Reported measurements

[measured] CaSO4(H2O)2 (gypsum, printed as specific gravity): density = 2.3 g/cm³
[measured] P4O6 (293 K): density = 2.1 g/cm³
[measured] Ag3Sb (Pmm2, dyscrasite, X-ray density from cell): density = 9.8 g/cm³
[measured] PuF3 (hexagonal, 298 K): density = 9.3 g/cm³
[measured] PtBi2 (Pbca, pararammelsbergite, 298 K): density = 13 g/cm³
[measured] ZrSiO4 (tetragonal, 298 K): density = 4.7 g/cm³
[measured] TaC: density = 14 g/cm³
[measured] Ca3Fe2(SiO4)3 (demantoid (andradite garnet), from specific gravity, gemstone): density = 3.8 g/cm³
[measured] Co (given as specific gravity, 293 K): density = 8.8 g/cm³
[measured] Fe (α): density = 7.9 g/cm³
[measured] TaP (given as specific gravity): density = 11 g/cm³
[measured] K2Hg6S7: density = 6.4 g/cm³
[measured] O2 (γ): density = 1.3 g/cm³
[measured] (Br2BNPCl3)2 (orthorhombic): density = 2.6 g/cm³
[measured] Ca4Mg(AsO3OH)2(AsO4)2(H2O)11 (P-1, picropharmacolite, X-ray density): density = 2.6 g/cm³
[measured] Pu (Im-3m, ε, 763 K): density = 17 g/cm³
[measured] Al6Si2O13 (mullite): density = 3.1 g/cm³
[measured] Sb (R-3m, rhombohedral (A7), 298 K): density = 6.7 g/cm³
[measured] CrF3(H2O)3 (hexagonal): density = 2.2 g/cm³
[measured] HgGa2S4 (chalcopyrite type): density = 5 g/cm³
[measured] Dy2S3 (γ): density = 6.5 g/cm³
[measured] CaSiO3 (wollastonite, specific gravity): density = 2.9 g/cm³
[measured] PbBi2Te4 (trigonal): density = 7.9 g/cm³
[measured] Mg7F2(SiO4)3 (humite): density = 3.2 g/cm³
[measured] UO2(NO3)2(H2O)6 (298 K): density = 2.8 g/cm³
[measured] NaAlSi2O6(H2O) (analcime): density = 2.2 g/cm³
[measured] PbF2 (cubic, 300 K): density = 7.8 g/cm³
[measured] SiO2 (polycrystal, quartz, chrysoprase, cryptocrystalline, from specific gravity): density = 2.6 g/cm³
[measured] Mg6Si4O10(OH)8 (C2/m, antigorite, specific gravity): density = 2.6 g/cm³
[measured] CuGaGeS4 (tetragonal, directly measured density): density = 3.8 g/cm³
[measured] CoGe1.5Se1.5 (skutterudite-type, ordered anions, 298 K): density = 6.7 g/cm³
[measured] Zr (P63/mmc, α, hcp): density = 6.5 g/cm³